- Li2SO4(H2O) (298 K): formation enthalpy (measured) -415 kcal/mol
- V2O4 (298 K): formation enthalpy (measured) -342 kcal/mol
- CoS (P63/mmc, NiAs type): formation enthalpy (measured) -20 kcal/mol
- HgO (red, 298 K): formation enthalpy (measured) -22 kcal/mol
- Rb2Si2O5 (298 K): formation enthalpy (measured) -589 kcal/mol
- Cu(NO3)2(H2O)6 (298 K): formation enthalpy (measured) -504 kcal/mol
- PrO2 (Fm-3m, CaF2 type, 298 K): formation enthalpy (measured) -233 kcal/mol
- Gd2O3 (298 K): formation enthalpy (measured) -434 kcal/mol
- Na2Ca2Si3O9 (crystalline, not glass, 298 K): formation enthalpy (measured) -1170 kcal/mol
- In2Te5 (298 K): formation enthalpy (measured) -46 kcal/mol
- InAs (298 K): formation enthalpy (measured) -14 kcal/mol
- SnS (298 K): formation enthalpy (measured) -26 kcal/mol
- La(BrO3)3(H2O)9 (298 K): formation enthalpy (measured) -858 kcal/mol
- TiCl3 (298 K): formation enthalpy (measured) -172 kcal/mol
- LiBH4 (298 K): formation enthalpy (measured) -46 kcal/mol
- MnTe2 (298 K): formation enthalpy (measured) -26 kcal/mol
- MnI2(H2O) (298 K): formation enthalpy (measured) -128 kcal/mol
- Th(OH)4 (soluble form, 298 K): formation enthalpy (measured) -422 kcal/mol
- AlP (298 K): formation enthalpy (measured) -40 kcal/mol
- CaFe2O4 (298 K): formation enthalpy (measured) -363 kcal/mol
- Li2SiO3 (crystalline, from the elements, 298 K): formation enthalpy (measured) -390 kcal/mol
- CaTiO3 (perovskite, 298 K): formation enthalpy (measured) -397 kcal/mol
- MnS (precipitated): formation enthalpy (measured) -47 kcal/mol
- Ag2O (298 K): formation enthalpy (measured) -6.9 kcal/mol
- CrSi (298 K): formation enthalpy (measured) -13 kcal/mol
- Na2Si2O5 (α, form stable above 951 K, 298 K): formation enthalpy (measured) -589 kcal/mol
- Hg2I2 (yellow form): formation enthalpy (measured) -29 kcal/mol
- PbSeO3 (298 K): formation enthalpy (measured) -128 kcal/mol
- NbO2 (298 K): formation enthalpy (measured) -190 kcal/mol
- P4O10 (amorphous, 298 K): formation enthalpy (measured) -727 kcal/mol
- Bi2O3: formation enthalpy (measured) -136 kcal/mol
- NdOCl (298 K): formation enthalpy (measured) -242 kcal/mol